{"formula": "CdSe (density-of-states, 298 K)", "source": "lab-measured", "electron mass [m_e]": 0.112}
{"formula": "GaN", "source": "lab-measured", "electron mass [m_e]": 0.21}
{"formula": "AlAs (zincblende, X valley, transverse, 300 K)", "source": "lab-measured", "electron mass [m_e]": 0.19}
{"formula": "GaAs (band-edge, 300 K)", "source": "lab-measured", "electron mass [m_e]": 0.063}
{"formula": "GaSb (F-43m, zincblende, 300 K)", "source": "lab-measured", "electron mass [m_e]": 0.042}
{"formula": "InP (F-43m, zincblende, polaron mass, 270 K)", "source": "lab-measured", "electron mass [m_e]": 0.079}
{"formula": "ZnO (mean value)", "source": "lab-measured", "electron mass [m_e]": 0.27}
{"formula": "Ar (solid, from Wannier series of methyl iodide impurity)", "source": "lab-measured", "electron mass [m_e]": 0.45}
{"formula": "Ag2S (Im-3m, β)", "source": "lab-measured", "electron mass [m_e]": 0.24}
{"formula": "GaAs (density-of-states, low temperature)", "source": "lab-measured", "electron mass [m_e]": 0.067}
{"formula": "InAs0.76Sb0.24 (n-type; reflectivity, Faraday rotation or electrical, 300 K)", "source": "lab-measured", "electron mass [m_e]": 0.0158}
{"formula": "Ge (Fd-3m, diamond, L-point minimum, transverse)", "source": "lab-measured", "electron mass [m_e]": 0.082}